TmH2 (Fm-3m, fluorite, 298 K) by measurement -> unit cell a = 5.09 Å
Bi (R-3m, As type, hexagonal axes) by measurement -> unit cell a = 4.54 Å, c = 11.84 Å
CuZn (β-brass) by measurement -> unit cell a = 2.94 Å
CaAl2Si2O8 (synthetic anorthite, orthorhombic) by measurement -> unit cell a = 8.22 Å, b = 8.6 Å, c = 4.83 Å
LiNO3(H2O)3 by measurement -> unit cell a = 6.8 Å, b = 12.72 Å, c = 6 Å
Ta1.2S2 (6R, composition approximate) by measurement -> unit cell a = 3.31 Å, c = 36.2 Å
Ca2NaHSi3O9 (pectolite) by measurement -> unit cell a = 7.99 Å, b = 7.04 Å, c = 7.02 Å
RbHSO4 (monoclinic, class 2/m) by measurement -> unit cell a = 14.36 Å, b = 4.62 Å, c = 14.81 Å
Al6Si2O13 (mullite) by measurement -> unit cell a = 7.58 Å, b = 7.68 Å, c = 2.89 Å
LiI(H2O)3 (P63/mmc) by measurement -> unit cell a = 7.49 Å, c = 5.49 Å
Sr(In0.5Os0.5)O3 (perovskite, (NH4)3FeF6 type) by measurement -> unit cell a = 8.06 Å
Ti (P63/mmc, hexagonal (α), iodide-process metal, 293 K) by measurement -> unit cell a = 2.95 Å
Ba6Ga5N (trigonal) by measurement -> unit cell a = 7.91 Å, c = 41.97 Å
SnS (orthorhombic) by measurement -> unit cell a = 4.34 Å, b = 3.99 Å, c = 11.2 Å
Zn3(BO3)(PO4) (powder) by measurement -> unit cell a = 8.44 Å, c = 13.03 Å
Ga2O3 (β) by measurement -> unit cell a = 12.2 Å, b = 3 Å, c = 5.8 Å
Bi2WO6 by measurement -> unit cell c = 16.43 Å
MnMoO4 (α) by measurement -> unit cell a = 10.5 Å
NaCa2Co2(VO4)3 (Ia-3d, garnet) by measurement -> unit cell a = 12.43 Å
ErK(PO3)4 (type III) by measurement -> unit cell a = 7.29 Å
ZrO2 (P42/nmc, tetragonal, 1523 K) by measurement -> unit cell c = 5.27 Å
YHO (film, fcc) by measurement -> unit cell a = 5.34 Å
Al2Pt (Fm-3m, fluorite type) by measurement -> unit cell a = 5.92 Å
Na2Cr2O7(H2O)2 by measurement -> unit cell a = 6.21 Å, b = 10.9 Å, c = 12.94 Å